Q: What hyperfine field has been measured for Fe (dilute substitutional Te-125 impurity in Fe, implanted I-125 source, for Te, 4.2 K)?
A: 683 kOe.

Task: give the experimental result for Mn2Sb (lower-frequency line of two, for Mn, 82 K).
Answer: hyperfine field 119.6 kOe

Task: give the experimental result for GdFe2 (Fd-3m, polycrystal, MgCu2 type, Fe site 2, complex easy direction, for Fe, 80 K).
Answer: hyperfine field 224 kOe

Q: What hyperfine field has been measured for Cr0.1Co0.4Zn0.5Fe2O4 (Fd-3m, spinel, octahedral B site, for Fe, 298 K)?
A: 434.94 kOe.